Reported measurements

In the laboratory, Ti3O5 (monoclinic, 298 K) shows a formation enthalpy of -2461 kJ/mol.
According to lab measurements, MgO (298 K) has a formation enthalpy of -597.98 kJ/mol.
In the laboratory, (NH4)2HPO4 (298 K) shows a formation enthalpy of -1556.9 kJ/mol.
In the laboratory, NiO shows a formation enthalpy of -244.1 kJ/mol.
According to lab measurements, MgS2O3(H2O)3 (298 K) has a formation enthalpy of -1947.1 kJ/mol.
In the laboratory, NiCl2 (hexagonal, 298 K) shows a formation enthalpy of -304.6 kJ/mol.
In the laboratory, CaTiSiO5 (298.15 K) shows a formation enthalpy of -2601.4 kJ/mol.
According to lab measurements, Mn3C (298 K) has a formation enthalpy of -15 kJ/mol.
In the laboratory, Hg2F2 (tetragonal, 298 K) shows a formation enthalpy of -492 kJ/mol.
In the laboratory, SrCO3 (strontianite, 298 K) shows a formation enthalpy of -1218 kJ/mol.
In the laboratory, IrS2 (298.15 K) shows a formation enthalpy of -133.1 kJ/mol.
According to lab measurements, YH2 has a formation enthalpy of -226 kJ/mol.
In the laboratory, CuO (298.16 K) shows a formation enthalpy of -155.2 kJ/mol.
According to lab measurements, ThOBr2 (298.15 K) has a formation enthalpy of -1187.4 kJ/mol.
In the laboratory, Cu3AsS4 (298 K) shows a formation enthalpy of -172.2 kJ/mol.
According to lab measurements, MnO (Fm-3m, manganosite, 298 K) has a formation enthalpy of -385.22 kJ/mol.
In the laboratory, NaF (standard enthalpy) shows a formation enthalpy of -569 kJ/mol.
In the laboratory, ZrSiO4 (zircon, 298.15 K) shows a formation enthalpy of -2034.2 kJ/mol.
In the laboratory, TiS2 (hexagonal, 298 K) shows a formation enthalpy of -407.1 kJ/mol.
According to lab measurements, K3AlF6 has a formation enthalpy of -3358.1 kJ/mol.
In the laboratory, Ga2O3 shows a formation enthalpy of -1080 kJ/mol.
In the laboratory, Ca4Al2(CO3)0.5(OH)13(H2O)5.5 (298 K) shows a formation enthalpy of -8270 kJ/mol.
In the laboratory, SnSb2Te4 (298 K) shows a formation enthalpy of -143.6 kJ/mol.
According to lab measurements, CsOH (298 K) has a formation enthalpy of -406.7 kJ/mol.